{"formula": "Ga (enthalpy of atomisation of the solid metal)", "source": "experimental", "cohesive energy [kJ/mol]": 272}
{"formula": "Sn (standard enthalpy of formation of gaseous atoms)", "source": "experimental", "cohesive energy [kJ/mol]": 301}
{"formula": "Sm", "source": "experimental", "cohesive energy [kJ/mol]": 203}
{"formula": "U (orthorhombic, enthalpy of vaporization at 298 K, 298 K)", "source": "experimental", "cohesive energy [kJ/mol]": 531}
{"formula": "Cr (enthalpy of atomization from standard state, 298 K)", "source": "experimental", "cohesive energy [kJ/mol]": 397}
{"formula": "Ir (sublimation enthalpy at 298 K, 298 K)", "source": "experimental", "cohesive energy [kJ/mol]": 670}
{"formula": "Sc (standard enthalpy of atomization, not 0 K)", "source": "experimental", "cohesive energy [kJ/mol]": 378}
{"formula": "Al (enthalpy of atomization at 298 K, 298 K)", "source": "experimental", "cohesive energy [kJ/mol]": 314}
{"formula": "U (standard enthalpy of atomisation, 298 K)", "source": "experimental", "cohesive energy [kJ/mol]": 536}
{"formula": "In (sublimation enthalpy at 298 K, 298 K)", "source": "experimental", "cohesive energy [kJ/mol]": 243}
{"formula": "Cs (Im-3m, bcc, enthalpy of sublimation, 293.15 K)", "source": "experimental", "cohesive energy [kJ/mol]": 79}
{"formula": "Lu (atomisation enthalpy at 298 K, 298 K)", "source": "experimental", "cohesive energy [kJ/mol]": 428}